Experiments find that O2BF4 (per O2+ ion, for O) has an effective paramagnetic moment of 1.7 μB.
Experiment gives TbOs4P12 (Im-3, filled skutterudite, per formula unit, one rare-earth atom, for Tb) an effective paramagnetic moment of 10.86 μB.
Experiments find that Cs2Cr(SO4)2 (for Cr, 300 K) has an effective paramagnetic moment of 4.5 μB.
Experiment gives ErAl1.77Ni0.23 (for Er) an effective paramagnetic moment of 9.73 μB.
Experiments find that Nd2(SO4)3(H2O)8 (for Nd, 298 K) has an effective paramagnetic moment of 3.52 μB.
Experiments find that MnO2 (P42/mnm, β (pyrolusite), for Mn) has an effective paramagnetic moment of 3.8 μB.
Experiment gives BaMnF6 (for Mn, 90 K) an effective paramagnetic moment of 3.8 μB.
Experiments find that GdC2 (for Gd) has an effective paramagnetic moment of 7.68 μB.
Experiment gives NdOs4As12 (Im-3, filled skutterudite, low-temperature Curie-Weiss range, below about 60 K, for Nd) an effective paramagnetic moment of 2.5 μB.
Experiment gives Dy (fit above 150 K, for Dy) an effective paramagnetic moment of 10.8 μB.
Experiments find that UGe2 (for U) has an effective paramagnetic moment of 2.58 μB.
Experiment gives PrCo4B (free-ion rare-earth contribution subtracted, for Co) an effective paramagnetic moment of 2.19 μB.